## Y2O3 (293 K)
Experimental results
Poisson's ratio: 0.29

## Ni2SiO4 (Pnma, olivine, Hill average of single-crystal constants, 298 K)
Experimental results
Poisson's ratio: 0.29

## Si3N4 (single crystal or bulk)
Experimental results
Poisson's ratio: 0.22

## MgO (cubic)
Experimental results
Poisson's ratio: 0.18

## Cu ((100) face, in-plane ratio, from elastic compliances, along [100])
Experimental results
Poisson's ratio: 0.42

## Sn (polycrystal, commercial purity, 298 K)
Experimental results
Poisson's ratio: 0.33

## Ta (Hill average of single-crystal elastic constants, 300 K)
Experimental results
Poisson's ratio: 0.34

## Zn (polycrystal, rolled or cast building zinc)
Experimental results
Poisson's ratio: 0.25

## Th0.977Ca0.023O1.977 (ceramic, ThO2 + 0.5 wt% CaO, sintered, 373 K)
Experimental results
Poisson's ratio: 0.28

## YbAl3 (polycrystal, PECS sintered)
Experimental results
Poisson's ratio: 0.18

## SiC (ceramic, pressureless sintered, at least 97 wt% SiC, density 3.1 g/cm3)
Experimental results
Poisson's ratio: 0.2

## Si (cubic, 298 K)
Experimental results
Poisson's ratio: 0.22